## Cr7S8 (P-3m1, trigonal)
Lab-measured results
unit cell: a = 3.46 Å, c = 5.762 Å